Experimental results

As measured, Cd (heat of atomization, 300 K) is found to have a cohesive energy of 26.75 kcal/mol.
As measured, Tb (heat of sublimation at 25 C, 298 K) is found to have a cohesive energy of 93.374 kcal/mol.
As measured, Rb (298 K) is found to have a cohesive energy of 19 kcal/mol.
Au was studied experimentally, and its cohesive energy equals 83 kcal/mol.
ZnO was studied experimentally, and its cohesive energy equals 174 kcal/mol.
Mo (heat of atomization, 300 K) was studied experimentally, and its cohesive energy equals 157.5 kcal/mol.
MgO (six-coordinate structure) was studied experimentally, and its cohesive energy equals 239 kcal/mol.
As measured, CuBr is found to have a cohesive energy of 132.8 kcal/mol.
As measured, Al2O3 (0 K) is found to have a cohesive energy of 728.32 kcal/mol.
As measured, CsBr (Pm-3m, CsCl type) is found to have a cohesive energy of 139.7 kcal/mol.
As measured, Ga (enthalpy of atomization) is found to have a cohesive energy of 65 kcal/mol.
As measured, Na (heat of sublimation, 0 K) is found to have a cohesive energy of 26 kcal/mol.
As measured, Fe (heat of atomisation at 298 K, 298 K) is found to have a cohesive energy of 99.3 kcal/mol.
As measured, MgO (enthalpy of atomisation at 298 K, 298 K) is found to have a cohesive energy of 238.9 kcal/mol.
KI was studied experimentally, and its cohesive energy equals 124 kcal/mol.
C (graphite, approximate) was studied experimentally, and its cohesive energy equals 170 kcal/mol.
As measured, B (enthalpy of atomisation at 298 K, not 0 K, 298.15 K) is found to have a cohesive energy of 135 kcal/mol.
As measured, Zn (heat of atomization at 298 K, 298 K) is found to have a cohesive energy of 31.2 kcal/mol.
C (Fd-3m, diamond, heat of sublimation) was studied experimentally, and its cohesive energy equals 171 kcal/mol.
As measured, Cs (sublimation enthalpy at 298 K, 298 K) is found to have a cohesive energy of 18.8 kcal/mol.
V (heat of sublimation to free atoms, 298 K) was studied experimentally, and its cohesive energy equals 119 kcal/mol.
As measured, Ca (enthalpy of atomisation at 298 K, not 0 K, 298 K) is found to have a cohesive energy of 46.04 kcal/mol.
As measured, Tl (corrected to 0 K, 0 K) is found to have a cohesive energy of 44 kcal/mol.
C was studied experimentally, and its cohesive energy equals 171.3 kcal/mol.